Values from experiment

composition & method & mean surface energy [J/m²] \\
\hline
Pb (approximate, at elevated temperature) & experiment & 0.5 \\
Au (measurement temperature uncertain) & experiment & 1.4 \\
CaO (powder, internal surface energy (enthalpy), not free energy, 298 K) & experiment & 1.3 \\
Ag (in N2, 1073 K) & experiment & 1.2 \\
Ag (near melting point) & experiment & 1.1 \\
Ta (bcc, best value, extrapolated to 0 K, 0 K) & experiment & 2.9 \\
Al2O3 (powder, approximate) & experiment & 1 \\
Cd (573 K) & experiment & 0.67 \\